Measured properties

| formula | unit cell, experimental |
|---|---|
| Al10N8O3 (20H) | a = 3.09 Å |
| Nd0.5Ca0.5Mn0.96Ga0.04O3 (powder, orthorhombic perovskite, 298 K) | a = 5.397 Å, b = 7.598 Å, c = 5.381 Å |